Y2Fe17N2.6 (weighted average over sites, for Fe, 85 K) was studied experimentally, and its hyperfine field equals 349 kOe.
Co0.99Sn0.01 (for Sn) was studied experimentally, and its hyperfine field equals 20 kOe.
As measured, Fe3O4 (averaged Fe3+/Fe2+ site, for Fe, 302 K) is found to have a hyperfine field of 462 kOe.
Mn5Ge3 (for Mn, 90 K) was studied experimentally, and its hyperfine field equals 192 kOe.
Fe0.921C0.079 (martensite, Fe next-nearest neighbour to octahedral C, for Fe, 77 K) was studied experimentally, and its hyperfine field equals 360 kOe.
Fe78Si10B12 (amorphous, average of distribution, as-quenched, for Fe, 298 K) was studied experimentally, and its hyperfine field equals 252 kOe.
As measured, (Fe0.5Cr0.5)2O3 (for Fe, 298 K) is found to have a hyperfine field of 435 kOe.
Fe3Ge (P63/mmc, hexagonal D0_19 (ε), for Fe, 77 K) was studied experimentally, and its hyperfine field equals 268 kOe.
As measured, Fe3(PO4)2(H2O)4 (Fe site 2, for Fe, 4.2 K) is found to have a hyperfine field of 362 kOe.
Fe2.75Cr0.25O4 (Fd-3m, spinel, octahedral Fe2.5+, for Fe, 298 K) was studied experimentally, and its hyperfine field equals 445 kOe.
CaFe3O5 (Cmcm, iron(III) site, for Fe, 90 K) was studied experimentally, and its hyperfine field equals 504 kOe.
CoPt (partially ordered, order parameter S = 0.6, for Co, 4.2 K) was studied experimentally, and its hyperfine field equals 151 kOe.
CoPt (fully ordered, order parameter S = 1, for Co, 4.2 K) was studied experimentally, and its hyperfine field equals 117 kOe.
Cu0.2Ni0.8 (at 57Fe probe nuclei, for Fe, 0 K) was studied experimentally, and its hyperfine field equals 273 kOe.
CuFeS2 (I-42d, chalcopyrite, natural sample, for Fe, 298 K) was studied experimentally, and its hyperfine field equals 354 kOe.
As measured, FeCl3 (saturation value, for Fe, 0 K) is found to have a hyperfine field of 458 kOe.
As measured, Fe0.52Rh0.48 (Fe(I) site, for Fe, 298 K) is found to have a hyperfine field of 277 kOe.
As measured, Y2.9Ce0.1Fe5O12 (Ia-3d, powder, garnet, tetrahedral 24d site, for Fe, 298 K) is found to have a hyperfine field of 399 kOe.
Fe4N (face-centre Fe_B site, for Fe, 298 K) was studied experimentally, and its hyperfine field equals 215 kOe.
Fe (at W impurity, 0.5-5 at.% W in iron, for W, 4.2 K) was studied experimentally, and its hyperfine field equals 708 kOe.
V7O13 (at dilute 57Fe dopant, 1 at.%, for Fe, 4.2 K) was studied experimentally, and its hyperfine field equals 440 kOe.
As measured, Fe (dilute substitutional Eu-151 impurity in Fe, high-field site, implanted Gd-151 source, for Eu) is found to have a hyperfine field of 1500 kOe.
CoFe2O4 (Fd-3m, inverse spinel, octahedral B site, for Fe, 90 K) was studied experimentally, and its hyperfine field equals 540 kOe.
FeOOH (α, for Fe, 80 K) was studied experimentally, and its hyperfine field equals 500 kOe.